SiO2 (at 589 nm, quartz (class 32), along c) by measurement -> refractive index 1.553